When KCN (P213, cubic, at 2 MHz) is measured, the static permittivity is 6.2.
Researchers measured ZnO (hexagonal, point group 6mm, along c) and found that its static permittivity is 8.8.
Researchers measured AlP (zincblende, 298 K) and found that its static permittivity is 9.
Researchers measured Ba4NdTiNb3O15 (ceramic, microwave frequency) and found that its static permittivity is 38.1.
When CsH3(SeO3)2 (component 11, at 100 kHz, 273 K) is measured, the static permittivity is 80.
Researchers measured K2Mn2(SO4)3 (langbeinite, 298 K) and found that its static permittivity is 8.7.
Researchers measured BaTiO3 (film, at 100 Hz, loss 11%, oriented hydrothermal film on stainless steel) and found that its static permittivity is 570.
Researchers measured CaCu3Ti3.8Cr0.2O12 and found that its static permittivity is 88.